Measured properties

| formula | Schottky defect formation energy [kcal/mol], measured |
|---|---|
| KCl (dissociated Schottky defect) | 51.2 |
| LiF | 61 |